Values from experiment

Sm (ideal, residual resistivity subtracted, 80 K) by measurement -> resistivity 52 μΩ cm
NbC (approximate value, very pure stoichiometric carbide, 298 K) by measurement -> resistivity 50 μΩ cm
Fe0.923Si0.077 by measurement -> resistivity 58 μΩ cm
Pt (ideally pure, 150 K) by measurement -> resistivity 4.78 μΩ cm